Researchers measured CdTiO3 (polycrystal, perovskite structure, bulk density 6.331 g/cm3) and found that its transverse speed of sound is 3.93 km/s. Researchers measured Al (at 5 MHz) and found that its transverse speed of sound is 3.13 km/s. When InP (F-43m, zincblende, TA2 mode, along [110]) is measured, the transverse speed of sound is 3.04 km/s. Researchers measured W and found that its transverse speed of sound is 2.87 km/s. When K (quasi-isotropic, 298 K) is measured, the transverse speed of sound is 0.975 km/s. Researchers measured NaCl (Fm-3m, rock salt, 293 K) and found that its transverse speed of sound is 2.71 km/s. Researchers measured CaF2 (Fm-3m, fluorite, Hill average of single-crystal constants, 295.5 K) and found that its transverse speed of sound is 3.665 km/s. When AlN (ceramic, typical polycrystalline ceramic, density 3.23 g/cm3) is measured, the transverse speed of sound is 6.27 km/s.